Experimental results

As measured, Ni80P20 (amorphous) is found to have a Vickers hardness of 590 kgf/mm².

As measured, TiC (Fm-3m, NaCl type) is found to have a Vickers hardness of 2896 kgf/mm².

Rh0.65Cu0.35 (microhardness HV0.02, Rh removed from surface) was studied experimentally, and its Vickers hardness equals 554 kgf/mm².

As measured, WC (polycrystal, HV10, sintered, grain size 150 nm) is found to have a Vickers hardness of 3000 kgf/mm².

As measured, Be (P63/mmc, hcp, annealed, 100 g load, 298 K) is found to have a Vickers hardness of 150 kgf/mm².

WC was studied experimentally, and its Vickers hardness equals 1800 kgf/mm².

As measured, Ti5Si3 (hexagonal) is found to have a Vickers hardness of 968 kgf/mm².

As measured, TiN (typical microhardness) is found to have a Vickers hardness of 2000 kgf/mm².

As measured, Fe3C (cementite, approximate value) is found to have a Vickers hardness of 1000 kgf/mm².

As measured, TaC (Fm-3m, NaCl type, load 0.2 kgf) is found to have a Vickers hardness of 1790 kgf/mm².

As measured, Os (hcp, annealed) is found to have a Vickers hardness of 350 kgf/mm².

As measured, Cu (polycrystal, annealed, typical value) is found to have a Vickers hardness of 45 kgf/mm².

Ti (polycrystal, commercially pure, made by laser powder bed fusion) was studied experimentally, and its Vickers hardness equals 261 kgf/mm².

Ti0.54Al0.46N (film, 50 g load, arc-evaporated coating on cemented carbide, 298 K) was studied experimentally, and its Vickers hardness equals 3230 kgf/mm².

Mo0.879W0.121 (300 K) was studied experimentally, and its Vickers hardness equals 186 kgf/mm².

KNO3 (load 0.02 N, 10 s; mean of unequal diagonals, strongly anisotropic) was studied experimentally, and its Vickers hardness equals 47.1 kgf/mm².